What is the band gap of CuAgZnSnS4? It is around 1.4 eV. What is the band gap of CuZn? It has none, as it is a metal.